| Crystal | E_g (eV) |
|---|---|
| AgInTe2 | 0.96 |
| TlFeTe2 | 0.42 |